formula & method & work function [eV] \\
\hline
Au (clean surface, in situ) & experiment & 5.2 \\
NiO (film, e-beam evaporated, as deposited on n-Si) & experiment & 4.48 \\
Mo ((100) face, bcc, clean surface, relative to the tip's average work function) & experiment & 4.45 \\
NiO (film, on Si, unchanged by air exposure) & experiment & 4.48 \\
Y2O3 (thermionic) & experiment & 2.4 \\
Pb ((111) face) & experiment & 3.8 \\
ThO2 (thermionic cathode material) & experiment & 2.6 \\
Ni (approximate, surface before oxidation) & experiment & 5 \\
Ga & experiment & 4.3 \\
Cr (mean of compiled literature values) & experiment & 4.51 \\
TaC0.96 (Richardson value, with small Richardson constant) & experiment & 3.14 \\
Ho2O3 (effective work function, 1600 K) & experiment & 3.2 \\
Zn (approximate value) & experiment & 4.3 \\
Fe (outgassed surface) & experiment & 4.72 \\
W ((112) face) & experiment & 4.8 \\
Y2O3 (thermionic) & experiment & 2 \\
C (film, graphene, three stacked layers, transferred onto Al2O3/Al foil) & experiment & 4.58 \\
W ((110) face, approximate consensus of macroscopic specimens) & experiment & 5.3 \\
Ga & experiment & 4.25 \\
Fe2B & experiment & 3.3 \\
Ni ((100) face) & experiment & 5.3 \\
SnO2 (film, F-doped, degenerate transparent conductor (FTO)) & experiment & 4.9 \\
Nb ((112) face) & experiment & 4.63 \\
Na (polycrystal or average over low-index faces) & experiment & 2.75 \\
W ((116) face) & experiment & 4.39 \\
C (film, graphene, epitaxial trilayer on SiC with buffer layer) & experiment & 4.43 \\
Cu (film, after sintering at 200 C) & experiment & 4.65 \\
Pr0.45La0.55B6 (effective work function, activated at 1923 K; bulk composition, surface La-enriched, 1873 K) & experiment & 2.95 \\
Pd (polycrystal) & experiment & 4.99 \\
U (film, deposited on W(110)) & experiment & 3.9 \\
W (Im-3m, (100) face, bcc) & experiment & 4.9 \\
ThO2 (apparent (Richardson) work function, 1100 to 1300 K) & experiment & 2.71 \\